Measured properties

formula & method & heat capacity [cal/(mol K)] \\
\hline
CoSO4(H2O)7 (constant value given for the temperature range, 286 to 303 K) & experiment & 96 \\
Mg2SiO4 (298 K) & experiment & 28.126 \\
Pu (α, 298 K) & experiment & 8 \\
C (Fd-3m, diamond, 306.4 K) & experiment & 1.582 \\
H3PO4 (298 K) & experiment & 25.4 \\
BeSO4 (mean over the range, 273 to 373 K) & experiment & 20.8 \\
KH2AsO4 (289 to 319 K) & experiment & 32 \\
V (Im-3m, bcc, 99.5% pure, 271.1 K) & experiment & 5.772 \\
AgNO2 (298 K) & experiment & 18.8 \\
VN (298.15 K) & experiment & 9.08 \\
Ag2Se (α, 273 to 406 K) & experiment & 20.2 \\
CoS1.333 (298 K) & experiment & 13.239 \\